Laboratory data

[lab-measured] Li (Im-3m, bcc): heat capacity = 24.9 J/(mol K)
[lab-measured] SiO2 (amorphous, vitreous silica, 288.7 K): heat capacity = 43.2 J/(mol K)
[lab-measured] C (Fd-3m, diamond): heat capacity = 6.37 J/(mol K)
[lab-measured] Al2SiO5 (Pnma, sillimanite, 298 K): heat capacity = 122.6 J/(mol K)
[lab-measured] PbCl2 (Pnma, C23, 298 K): heat capacity = 77.8 J/(mol K)
[lab-measured] Mg2SiO4 (298 K): heat capacity = 118.42 J/(mol K)
[lab-measured] Be (mean over 0 to 100 C, 273 to 373 K): heat capacity = 16 J/(mol K)
[lab-measured] FeO (273 K): heat capacity = 50.2 J/(mol K)
[lab-measured] Pb2O3 (298 K): heat capacity = 107.6 J/(mol K)
[lab-measured] AlO(OH) (Pnma, diaspore, 298 K): heat capacity = 52.76 J/(mol K)
[lab-measured] Sn (293 K): heat capacity = 26.7 J/(mol K)
[lab-measured] Sm (298 K): heat capacity = 29.54 J/(mol K)
[lab-measured] ZnF2 (P42/mnm, rutile, 296 K): heat capacity = 65.73 J/(mol K)
[lab-measured] Ba (298 K): heat capacity = 26 J/(mol K)
[lab-measured] La2Te3 (298 K): heat capacity = 132.13 J/(mol K)
[lab-measured] MgSO4(H2O)1 (282 K): heat capacity = 139 J/(mol K)